In the laboratory, KBr (Fm-3m, polycrystal, NaCl structure, Voigt-Reuss-Hill average of single-crystal constants, 298 K) shows a shear modulus of 7.9 GPa.